Experiment gives CdTe (F-43m, zincblende) an exciton binding energy of 10.9 meV. Experiments find that CdS has an exciton binding energy of 28 meV. Experiment gives Cu2O (yellow exciton series) an exciton binding energy of 96.8 meV. Experiment gives TlBr (indirect exciton X6+ to R6-) an exciton binding energy of 23 meV.